Values from experiment

Researchers measured Ce (δ) and found that its melting point is 800 °C.
Researchers measured LiF (99.99% purity) and found that its melting point is 845 °C.
When LaCl3(H2O)7 is measured, the melting point is 92 °C.
When PdAl is measured, the melting point is 1640 °C.